Task: give the experimental result for Si3N4 (ceramic, engineering ceramic, density 3.1 g/cm3).
Answer: thermal conductivity 33 W/(m K)

Task: give the experimental result for TiC (cubic).
Answer: thermal conductivity 27 W/(m K)

Task: give the experimental result for B4C (ceramic, 303 to 373 K).
Answer: thermal conductivity 28 W/(m K)

Task: give the experimental result for CaF2 (Fm-3m, fluorite, 298 K).
Answer: thermal conductivity 10.96 W/(m K)

Task: give the experimental result for Pd (fcc, 298 K).
Answer: thermal conductivity 71 W/(m K)

Task: give the experimental result for ZrO2 (ceramic, monoclinic, 1273 K).
Answer: thermal conductivity 2.6 W/(m K)

Task: give the experimental result for YB66 (Fm-3c, approximate, 300 K).
Answer: thermal conductivity 2 W/(m K)

Task: give the experimental result for SiO2 (amorphous, vitreous silica, 80 K).
Answer: thermal conductivity 0.48 W/(m K)